[measured] UO2SO4(H2O)3 (298.15 K): formation enthalpy = -2751.5 kJ/mol
[measured] PtO2 (298 K): formation enthalpy = -133.98 kJ/mol